Experimental results

[experimental] ZrO2 (ceramic, monoclinic, mean up to the stated temperature): linear thermal expansion coefficient = 6.5 10⁻⁶/K
[experimental] Nb4AlC3 (ceramic, spark plasma sintered, under 6 wt% Nb2AlC and Al3Nb impurities, 145 to 555 K): linear thermal expansion coefficient = 6.7 10⁻⁶/K
[experimental] Mo (bcc): linear thermal expansion coefficient = 5.43 10⁻⁶/K
[experimental] AlPO4 (cristobalite type, 1273 to 1773 K): linear thermal expansion coefficient = -3 10⁻⁶/K
[experimental] SiC (β, 600 K): linear thermal expansion coefficient = 4.5 10⁻⁶/K
[experimental] CsBr (293 to 323 K): linear thermal expansion coefficient = 47.9 10⁻⁶/K
[experimental] Al2O3 (powder, along a, 293 to 773 K): linear thermal expansion coefficient = 6.9 10⁻⁶/K
[experimental] Mg2SiO4 (forsterite): linear thermal expansion coefficient = 9.4 10⁻⁶/K
[experimental] CsNO3 (trigonal, below transition to cubic, along a): linear thermal expansion coefficient = 68.8 10⁻⁶/K
[experimental] Os (P63/mmc, hcp, 298 to 773 K): linear thermal expansion coefficient = 5.47 10⁻⁶/K
[experimental] Co3O4 (spinel, listed for 800 °C): linear thermal expansion coefficient = 9.3 10⁻⁶/K
[experimental] MoC (293 to 2073 K): linear thermal expansion coefficient = 7.6 10⁻⁶/K
[experimental] U0.61Pu0.174Mo0.216 (γ-U, bcc, U-20Pu-10Mo by weight, γ above 525 C, 823 to 1173 K): linear thermal expansion coefficient = 18.5 10⁻⁶/K
[experimental] BaZr0.9Y0.1O3 (cubic perovskite, oxygen-deficient O3-y, 290 to 1200 K): linear thermal expansion coefficient = 8.4 10⁻⁶/K
[experimental] CsCl (300 K): linear thermal expansion coefficient = 44.8 10⁻⁶/K
[experimental] K2Ti6O13 (whiskers): linear thermal expansion coefficient = 6.8 10⁻⁶/K
[experimental] Te (along c, 293 K): linear thermal expansion coefficient = -1.6 10⁻⁶/K
[experimental] MgCO3 (R-3c, calcite): linear thermal expansion coefficient = 11 10⁻⁶/K
[experimental] H2O (P63/mmc, ice Ih, one third of volume expansion, 273 K): linear thermal expansion coefficient = 56 10⁻⁶/K
[experimental] MnF2 (P42/mnm, rutile, along c, 723 K): linear thermal expansion coefficient = 18.9 10⁻⁶/K
[experimental] AlN (ceramic, 298 to 473 K): linear thermal expansion coefficient = 3.9 10⁻⁶/K
[experimental] Ba0.5Sr0.5Co0.8Fe0.2O3 (oxygen-deficient (O3-delta), may include chemical expansion, 323 to 1273 K): linear thermal expansion coefficient = 20 10⁻⁶/K
[experimental] SrB6O10 (ceramic, crystallised from pressed glass powder, 293 to 873 K): linear thermal expansion coefficient = 8 10⁻⁶/K
[experimental] Si3N4 (ceramic, typical value): linear thermal expansion coefficient = 3.3 10⁻⁶/K